Experimental results

(Ba0.85Ca0.15)(Ti0.9Zr0.1)O3 (ceramic, CeO2 sintering aid, sintered at 1350 C) | measured | piezoelectric coefficient d33 600 pC/N
PbIn0.12Mg0.14Nb0.4Ti0.34O3 (ceramic, doped with 1 mol% Mn) | measured | piezoelectric coefficient d33 430 pC/N
Ca0.85Li0.075Ce0.075Bi4Ti4O15 (ceramic, Aurivillius, textured 98%, RTGG) | measured | piezoelectric coefficient d33 33 pC/N
Te (film, α, 1 nm thick ultrathin film) | measured | piezoelectric coefficient d33 1 pC/N
Pb0.922La0.078(Zr0.7Ti0.3)0.9805O3 (ceramic, poled ceramic) | measured | piezoelectric coefficient d33 520 pC/N
K0.48Na0.48Li0.04Nb0.96Bi0.04O3 (ceramic, perovskite, pressureless sintered ceramic) | measured | piezoelectric coefficient d33 50 pC/N
Bi0.465Na0.465Ba0.07TiO3 (ceramic, 001-textured 92%, Bi0.5Na0.5TiO3 template) | measured | piezoelectric coefficient d33 322 pC/N
GaN | measured | piezoelectric coefficient d33 3.1 pC/N
Ba0.85Ca0.15Zr0.1Ti0.9O3 (ceramic) | measured | piezoelectric coefficient d33 276 pC/N
Pb0.94Sr0.05La0.01(Zr0.60Ti0.40)O3 (ceramic, perovskite, poled, 97-98% dense) | measured | piezoelectric coefficient d33 380 pC/N
(Bi0.5Na0.5TiO3)0.82(Bi0.5K0.5TiO3)0.16(KNbO3)0.02 | measured | piezoelectric coefficient d33 215 pC/N
Pb(Zr0.4Ti0.4Zn0.02613Ni0.00653Li0.0105Mn0.02Nb0.12315Sb0.01368)O3 (ceramic, sintered 1200 C) | measured | piezoelectric coefficient d33 239 pC/N
Ba0.946Ca0.054Ti0.9098Sn0.0902O3 (ceramic, coexisting R, O and T phases at phase boundary) | measured | piezoelectric coefficient d33 700 pC/N
Pb0.85Ca0.07Sr0.08Ti0.92Fe0.08O3 (ceramic, poled at 6 kV/mm) | measured | piezoelectric coefficient d33 119 pC/N
Bi0.71Ba0.29Fe0.696Ti0.297Zn0.007O3 (ceramic, coarse-grained, doped with 0.22 wt% MnO2) | measured | piezoelectric coefficient d33 150 pC/N
LiNbO3 (converse effect, field 50 kV/cm, along c) | measured | piezoelectric coefficient d33 7.5 pC/N
Pb(Mg0.24Nb0.48Ti0.28)O3 (perovskite, 3m, [111]-poled, single-domain, 298 K) | measured | piezoelectric coefficient d33 97 pC/N
PbZr0.384Ti0.416Zn0.02613Ni0.00653Li0.0105Mn0.02Nb0.12315Sb0.01368O3 (ceramic) | measured | piezoelectric coefficient d33 330 pC/N
(K0.4Na0.6Nb0.955Sb0.045O3)0.964(BiFeO3)0.006(Bi0.5Na0.5ZrO3)0.03 (ceramic, R-T phase coexistence, 298 K) | measured | piezoelectric coefficient d33 550 pC/N
BaTiO3 (ceramic, sintered with LiF, 0.025 at% excess Ba) | measured | piezoelectric coefficient d33 340 pC/N
LiNbO3 (36° Y-cut plate, thickness direction, along 36° rotated Y, 298 K) | measured | piezoelectric coefficient d33 40 pC/N
(K0.5Na0.5NbO3)0.91(AgSbO3)0.09 (0.75 mol% MnO2 added) | measured | piezoelectric coefficient d33 216 pC/N
Pb0.95Sr0.05(Zn0.333Nb0.667)0.2(Zr0.5Ti0.5)0.8O3 (ceramic, poled ceramic, tetragonal and rhombohedral phases coexist) | measured | piezoelectric coefficient d33 465 pC/N
AlN | measured | piezoelectric coefficient d33 4.9 pC/N
Bi4Ti2.98V0.02O12 (ceramic, bismuth layer-structured (m=3), orthorhombic, grain-oriented hot-forged ceramic, poled, 298 K) | measured | piezoelectric coefficient d33 40 pC/N
CdSe (P63mc, wurtzite) | measured | piezoelectric coefficient d33 7.8 pC/N
K0.455Na0.455Li0.05Ag0.04Nb0.95Ta0.05O3 (ceramic, perovskite, poled ceramic, 298 K) | measured | piezoelectric coefficient d33 200 pC/N
Bi0.47Na0.47Ba0.06TiO3 (film) | measured | piezoelectric coefficient d33 94 pC/N
Ba0.856Ca0.144Hf0.0832Ti0.9168O3 (ceramic, O-T phase boundary) | measured | piezoelectric coefficient d33 410 pC/N
Ba0.14K0.4Bi0.44TiO3 (ceramic, 298 K) | measured | piezoelectric coefficient d33 95 pC/N
PbZn0.0667Nb0.1333Zr0.4Ti0.4O3 (ceramic, perovskite, doped with 0.5 wt% MnO2, sintered at 1000 C, 99% dense, 0.95 um grains) | measured | piezoelectric coefficient d33 314 pC/N
PbTi0.4116Zr0.5194V0.049Cd0.01W0.01O3 (ceramic, poled) | measured | piezoelectric coefficient d33 190 pC/N